Measured properties

composition & method & magnetic order \\
\hline
TbNi2Si2 & experiment & antiferromagnetic \\
Cr2TeO6 (P42/mnm, trirutile, 4.2 K) & experiment & antiferromagnetic \\
CeSi1.8 & experiment & ferromagnetic \\
KMnF3 (powder, cubic perovskite) & experiment & antiferromagnetic \\
YFe0.5Cr0.5O3 (polycrystal, orthorhombic perovskite, canted, weak ferromagnetic moment) & experiment & antiferromagnetic \\
Ni2FeGa & experiment & ferromagnetic \\
GdBi & experiment & antiferromagnetic \\
Fe2C (ε) & experiment & ferromagnetic \\
CePt5 (P6/mmm, CaCu5 type) & experiment & antiferromagnetic \\
Ca3Ru2O7 & experiment & antiferromagnetic \\
Gd1.14Fe4B4 (only Gd sublattice orders) & experiment & ferromagnetic \\
Ba2MnZnFe12O22 (Y-type hexaferrite) & experiment & ferrimagnetic \\
Tb (90 K) & experiment & ferromagnetic \\
La0.33333Sr0.66667FeO3 (perovskite, charge-ordered state) & experiment & antiferromagnetic \\
CeC2 & experiment & antiferromagnetic \\
CrB2 (P6/mmm, AlB2 type) & experiment & antiferromagnetic \\
CoNb3S6 & experiment & antiferromagnetic \\
FePt (superlattice (ordered)) & experiment & ferromagnetic \\
U3Bi4 & experiment & ferromagnetic \\
CrI3 (film, exfoliated bilayer, layered antiferromagnetic, zero field) & experiment & antiferromagnetic \\
Li5OsO6 (ordered NaCl type) & experiment & antiferromagnetic \\
Na2RuO3 (C2/m) & experiment & antiferromagnetic \\
NdIr2 (Laves phase) & experiment & ferromagnetic \\
SmZn & experiment & ferromagnetic \\
NpAs (Fm-3m, rock-salt, type I below 140 K) & experiment & antiferromagnetic \\
CeMnGe & experiment & antiferromagnetic \\
YBa2Cu3O6.1 (polycrystal, tetragonal, Cu(2) spins) & experiment & antiferromagnetic \\
FeS (troilite, hexagonal) & experiment & antiferromagnetic \\
YFeO3 (orthorhombic orthoferrite, canted, weak net moment along c, 298 K) & experiment & antiferromagnetic \\
TbMnO3 (Pnma, orthorhombic perovskite, incommensurate modulation along b) & experiment & antiferromagnetic \\
UGeS (P4/nmm, powder, PbFCl type) & experiment & antiferromagnetic \\
HoRhSi (Pnma, TiNiSi type) & experiment & antiferromagnetic \\